Values from experiment

formula, source, static permittivity
"Al2O3 (R-3c, sapphire, 1 kHz to 10 GHz, along c, 298 K)", experimental, 11.5
"CaSO4(H2O)2 (gypsum, along principal axis 3)", experimental, 5.4